For CuSSe, the bandgap is zero. InSe has a bandgap of 1.25 eV.